According to lab measurements, PBr3 (Pnma, from unit cell) has a density of 3.47 g/cm³.
According to lab measurements, Ni (technically pure, 298 K) has a density of 8.947 g/cm³.
In the laboratory, Mg0.6Fe1.4SiO4 (Pnma, olivine) shows a density of 4.01 g/cm³.
According to lab measurements, AsSe1.5 (amorphous, vitreous) has a density of 4.55 g/cm³.
According to lab measurements, Cu2SiSe3 (β, monoclinic) has a density of 5.237 g/cm³.
In the laboratory, CsCeSiSe4 (orthorhombic, calculated from X-ray cell) shows a density of 4.727 g/cm³.
In the laboratory, Na0.38K0.12Ca1.8Mg5.2Al0.23Si7.8O22(OH)1.3F0.7 (C2/m, tremolite, from X-ray cell) shows a density of 3.01 g/cm³.
In the laboratory, MgF2 (tetragonal, 298 K) shows a density of 3.177 g/cm³.
According to lab measurements, Cu2O (cuprite, given as specific gravity, 298 K) has a density of 6.14 g/cm³.
In the laboratory, NaFeF4 (P21/c, NaNbO2F2 type) shows a density of 3.28 g/cm³.
According to lab measurements, NH4CuCl3 (P21/c) has a density of 2.42 g/cm³.
According to lab measurements, Ag3AsS3 (trigonal) has a density of 5.49 g/cm³.
In the laboratory, FeS (troilite) shows a density of 4.84 g/cm³.
In the laboratory, Ni2FeAs2 (oregonite) shows a density of 7.04 g/cm³.
According to lab measurements, SiC (α, 300 K) has a density of 3.21 g/cm³.
In the laboratory, Na2SO4(H2O)10 shows a density of 1.5 g/cm³.
According to lab measurements, Ce (fcc) has a density of 6.75 g/cm³.
In the laboratory, LiB3O5 (Pna21, X-ray density) shows a density of 2.47 g/cm³.
In the laboratory, Co3(AsO4)2(H2O)8 (C2/m, erythrite, synthetic) shows a density of 3.178 g/cm³.
In the laboratory, Al2SiO5 (sillimanite, from specific gravity) shows a density of 3.2 g/cm³.
According to lab measurements, Ca14Si24O58(OH)8(H2O)2 (P-3, truscottite) has a density of 2.509 g/cm³.
In the laboratory, WS2 shows a density of 7.51 g/cm³.
In the laboratory, YS (Fm-3m, NaCl type) shows a density of 4.92 g/cm³.
According to lab measurements, Mg3Al2Si3O12 (Ia-3d, pyrope garnet, from specific gravity) has a density of 3.58 g/cm³.